Experimental results

compound & method & formation enthalpy [kcal/mol] \\
\hline
Ce2S3 (cubic, 298 K) & experiment & -284 \\
NH4Br (solid) & experiment & -64 \\
MnBr2 & experiment & -92.6 \\
Dy2O3 & experiment & -445.5 \\